{"formula": "Si (solid at melting point, 1685 K)", "source": "measured", "density [kg/m³]": 2270}
{"formula": "KBH4 (cubic, 298 K)", "source": "measured", "density [kg/m³]": 1178}
{"formula": "Pa (α, bct, 300 K)", "source": "measured", "density [kg/m³]": 15430}
{"formula": "CdV2O4 (Fd-3m)", "source": "measured", "density [kg/m³]": 5500}